The band gap is 0 eV for Sn₄As₃ and 0 eV for UPt₂Sn.